Experimental results

Experiments find that K2S2O8 has a density of 2.5 g/cm³.
Experiments find that Ag5SbS4 has a density of 6.25 g/cm³.
Experiments find that PbAgSbS3 (P21/c, freieslebenite) has a density of 6.2 g/cm³.
Experiments find that KBH4 (F-43m, cubic) has a density of 1.178 g/cm³.